Laboratory data

formula & method & Debye temperature [K] \\
\hline
K (average over temperature range, calorimetric) & experiment & 99 \\
Re (hcp, calorimetric, 298 K) & experiment & 275 \\